Reported measurements

SmFe10Mo2 (I4/mmm, ThMn12 type) was studied experimentally, and its Curie temperature equals 483 K.